Values from experiment

ScPO4(H2O)2 (P212121, kolbeckite) by measurement -> density 2.44 g/cm³
CuBr (γ) by measurement -> density 5.26 g/cm³